composition	unit cell (experimental)
MnO (Fm-3m, rock-salt, 80 K)	a = 4.43 Å